Laboratory data

Researchers measured NbSn2 (orthorhombic) and found that its unit cell is a = 5.648 Å.

When Li1.08Ni0.46Mn0.46O2 (powder, layered) is measured, the unit cell is a = 2.882 Å, c = 14.293 Å.

When La0.8Ca0.2CoO3 (powder, rhombohedral perovskite, hexagonal axes) is measured, the unit cell is a = 5.437 Å, c = 13.109 Å.

When Na2Ga2SnS6 (α, orthorhombic) is measured, the unit cell is c = 7.282 Å.

Researchers measured MgIn (P4/mmm, β'', L1_0) and found that its unit cell is a = 4.606 Å, c = 4.421 Å.

Researchers measured Cu1.15Se (film, fcc, approximate composition, coexisting with Cu2Se, 298 K) and found that its unit cell is a = 5.63 Å.

When Ca3SiO5 (T1, triclinic cell) is measured, the unit cell is a = 11.67 Å, b = 14.24 Å, c = 13.72 Å.

Researchers measured Ni2PSn (Ni2PSn type) and found that its unit cell is a = 12.823 Å.

When Th2N2(NH) is measured, the unit cell is a = 7.167 Å, b = 3.86 Å, c = 6.242 Å.

When (NH4)3KNa2Fe2(SO4)3Cl5 (therasiaite) is measured, the unit cell is a = 18.284 Å, b = 12.073 Å, c = 9.535 Å.

Researchers measured CaMnO3 (powder, orthorhombic perovskite, slightly oxygen deficient, after calcining with YSZ at 950 C) and found that its unit cell is a = 5.282 Å, b = 7.456 Å, c = 5.271 Å.

When Ca2Al(OH)6NO3(H2O)2 (nitroaluminate AFm) is measured, the unit cell is a = 5.745 Å, c = 17.235 Å.